AlP (F-43m, zincblende) | measured | melting point 2823 K